Laboratory data

Sm2S3 (300 to 800 K) | experimental | linear thermal expansion coefficient 11.8 10⁻⁶/K
H2O (ice) | experimental | linear thermal expansion coefficient 50.7 10⁻⁶/K
Al6Si2O13 (mullite, 71.2% Al2O3, 28.6% SiO2, along c, 573 to 1173 K) | experimental | linear thermal expansion coefficient 5.8 10⁻⁶/K
Al4.5Si1.5O9.75 (mullite, along b, 573 to 1273 K) | experimental | linear thermal expansion coefficient 6 10⁻⁶/K
Sn (273 to 373 K) | experimental | linear thermal expansion coefficient 21 10⁻⁶/K
BeO | experimental | linear thermal expansion coefficient 6.05 10⁻⁶/K
YCa4O(BO3)3 (along c, 293 to 1173 K) | experimental | linear thermal expansion coefficient 12.8 10⁻⁶/K
Th0.10Ce0.80Zr0.10O2 (Fm-3m, fluorite, 293 to 1473 K) | experimental | linear thermal expansion coefficient 11.72 10⁻⁶/K
Mg (along c, 100 K) | experimental | linear thermal expansion coefficient 16.3 10⁻⁶/K
Mn3Zn0.5Ge0.5N (polycrystal, antiperovskite, 350 to 530 K) | experimental | linear thermal expansion coefficient 3.07 10⁻⁶/K
Y (along c, 1050 K) | experimental | linear thermal expansion coefficient 22.3 10⁻⁶/K
SrSmCo1.8Mn0.2O6 (double perovskite, oxygen-deficient (O6-delta), wide-range average, may include chemical expansion, 298 to 1123 K) | experimental | linear thermal expansion coefficient 21 10⁻⁶/K
KGd(WO4)2 (along b, 100 K) | experimental | linear thermal expansion coefficient 0.8 10⁻⁶/K
Be (filament) | experimental | linear thermal expansion coefficient 12 10⁻⁶/K
TiSi2 | experimental | linear thermal expansion coefficient 10 10⁻⁶/K
Mg2Al4Si5O18 (cordierite) | experimental | linear thermal expansion coefficient 1.59 10⁻⁶/K
Al2TiO5 (ceramic, microcracked polycrystal, far below crystal average) | experimental | linear thermal expansion coefficient 0.68 10⁻⁶/K
CaCO3 (along c, 298 to 873 K) | experimental | linear thermal expansion coefficient 25 10⁻⁶/K
GaP (zincblende, 298 K) | experimental | linear thermal expansion coefficient 4.7 10⁻⁶/K
W (800 K) | experimental | linear thermal expansion coefficient 5 10⁻⁶/K
Yb (polycrystal, 5.97 K) | experimental | linear thermal expansion coefficient 0.262 10⁻⁶/K
InN (P63mc, wurtzite, in the basal plane, 260 K) | experimental | linear thermal expansion coefficient 3.75 10⁻⁶/K
Se (polycrystal, 293 to 373 K) | experimental | linear thermal expansion coefficient 22.9 10⁻⁶/K
Cr3C2 | experimental | linear thermal expansion coefficient 10.5 10⁻⁶/K